Reported measurements

formula, source, piezoelectric coefficient d22 [pC/N]
LiTaO3 (point group 3m), measured, 7.5